Measured properties

Pu (0.01 at% Mg, for Mg, 693 K) by measurement -> diffusion coefficient 6.1e-11 cm²/s
La0.80Sr0.20CoO3 (tracer D*, 1 atm O2, for O, 1173 K) by measurement -> diffusion coefficient 1.03e-08 cm²/s
Ag0.9567Sn0.0433 (polycrystal, for Ag, 989 K) by measurement -> diffusion coefficient 2.48e-10 cm²/s
NaAlSiO4 (nepheline, for Na, 973 K) by measurement -> diffusion coefficient 2.7e-10 cm²/s
NiO (in air, for Fe, 1593 K) by measurement -> diffusion coefficient 2.5e-09 cm²/s
La0.5Sr0.5MnO3 (tracer diffusion coefficient D*, for O, 1073 K) by measurement -> diffusion coefficient 8e-14 cm²/s
Zr (α, for Al, 1108 K) by measurement -> diffusion coefficient 3.4e-13 cm²/s
K0.0103Na0.9897 (polycrystal, for Na, 273 K) by measurement -> diffusion coefficient 2.12e-09 cm²/s
BaSiO3 (amorphous, 22Na tracer, glass, for Na, 928 K) by measurement -> diffusion coefficient 2e-12 cm²/s
FeS (self-diffusion, Fe-deficient, S2 pressure 0.066 hPa, for Fe, 1073 K) by measurement -> diffusion coefficient 7.8e-08 cm²/s
Nb (for O, 2173 K) by measurement -> diffusion coefficient 4.34e-05 cm²/s
La0.6Sr0.4Co0.4Ni0.6O3 (tracer, oxygen-deficient (3-delta), pO2 70 kPa, for O, 1073 K) by measurement -> diffusion coefficient 7e-08 cm²/s
Si (for Cr, 1373 K) by measurement -> diffusion coefficient 2e-06 cm²/s
Si (for In, 1473 K) by measurement -> diffusion coefficient 8.3e-13 cm²/s
Pd (for H, 583 K) by measurement -> diffusion coefficient 3.7e-05 cm²/s
Tl (P63/mmc, alpha, hcp, for Tl, along c, 461 K) by measurement -> diffusion coefficient 5.56e-12 cm²/s
La0.6Sr0.4Co0.8Fe0.2O3 (tracer diffusion, for O, 1073 K) by measurement -> diffusion coefficient 1e-07 cm²/s
CdTe (slow (substitutional) component, Cd-saturated, for Li, 300 K) by measurement -> diffusion coefficient 2e-14 cm²/s
Ti (polycrystal, α, for Ni, 1059 K) by measurement -> diffusion coefficient 7.6e-09 cm²/s
Cu0.5Ni0.5 (intrinsic coefficient, in a concentration gradient, for Cu, 1273 K) by measurement -> diffusion coefficient 9e-11 cm²/s
Si3N4 (amorphous, film, for Ga, 1373 K) by measurement -> diffusion coefficient 5e-17 cm²/s
CdSe (interdiffusion, Te fraction up to 0.01, saturated Te2 pressure, for Te, 1073 K) by measurement -> diffusion coefficient 1.9e-10 cm²/s
Cu2O (oxygen pressure 0.26 atm, for O, 1371 K) by measurement -> diffusion coefficient 3.6e-09 cm²/s
Ti (β, approximate value, for V, 1198 K) by measurement -> diffusion coefficient 2e-10 cm²/s